Measured properties

KNaSiF6 (powder, heklaite) by measurement -> unit cell a = 9.338 Å, b = 5.501 Å, c = 9.791 Å
TiAu2 (I4/mmm, C11b) by measurement -> unit cell a = 3.419 Å, c = 8.514 Å
PbAl2S4 (tetragonal) by measurement -> unit cell a = 10.32 Å, c = 5.957 Å
Ba(VO)2(PO4)2(H2O)4 by measurement -> unit cell a = 6.386 Å, b = 12.78 Å, c = 6.387 Å
Ca5(PO4)3F (P63/m, fluorapatite, 298 K) by measurement -> unit cell a = 9.368 Å, c = 6.884 Å
LuGaMnO4 (R-3m, (1,1)-type) by measurement -> unit cell a = 3.431 Å
Nd (β, cI2, above 862 °C) by measurement -> unit cell a = 4.13 Å
Hf2Cu (I4/mmm, MoSi2 type) by measurement -> unit cell a = 3.17 Å, c = 11.133 Å